compound, source, Curie-Weiss temperature [K]
CuSO4(H2O)5 (Curie-Weiss fit to paramagnetic susceptibility), experimental, -0.7
Mn2Si, experimental, -5